When Fe2F5(H2O)7 (powder, Fe2+ in Fe(OH2)6 octahedra, for Fe, 300 K) is measured, the quadrupole splitting is 3.31 mm/s.